- Hf3Al2 (P42/mnm, Zr3Al2 type): unit cell (experimental) a = 7.535 Å, c = 6.906 Å
- AgGaGe5Se12 (orthorhombic γ-phase): unit cell (experimental) c = 7.144 Å
- AuPb2 (I4/mcm, anyuiite): unit cell (experimental) a = 7.39 Å, c = 5.61 Å
- Bi2Se3 (powder, monoclinic P2_1/m, metastable, quenched from 7.7 GPa and 673 K): unit cell (experimental) a = 12.25 Å, b = 4.106 Å, c = 11.49 Å
- Mg2SnO4 (Fd-3m, spinel): unit cell (experimental) a = 8.601 Å
- Ni4B3 (monoclinic): unit cell (experimental) a = 6.43 Å, b = 4.882 Å, c = 7.818 Å
- K3TiTa7O21 (P63/mcm, hexagonal): unit cell (experimental) a = 9.095 Å, c = 12.063 Å
- Cs2S2O6 (P6322, hexagonal K1_2): unit cell (experimental) a = 6.33 Å, c = 11.54 Å
- Ba2.77Sb2.16SnS8 (orthorhombic): unit cell (experimental) a = 11.713 Å, b = 4.387 Å, c = 29.778 Å
- PrSmPbSi2S8 (trigonal): unit cell (experimental) a = 8.931 Å, c = 26.493 Å
- AlF3 (R-3c, VF3 type): unit cell (experimental) a = 4.925 Å, c = 12.448 Å
- EuCrO3 (perovskite, cubic or pseudocubic cell): unit cell (experimental) a = 3.803 Å
- Cu2FeSn (Fm-3m, L2_1 (Heusler)): unit cell (experimental) a = 5.93 Å
- Na2NiSnO4 (R-3m, NaFeO2 type): unit cell (experimental) a = 3.1 Å, c = 16.11 Å
- BaFe12O19 (P63/mmc, ceramic, hexagonal, 298 K): unit cell (experimental) a = 5.889 Å, c = 23.199 Å
- NaAlSi3O8 (low albite (triclinic, ordered)): unit cell (experimental) a = 8.14 Å, b = 12.79 Å, c = 7.16 Å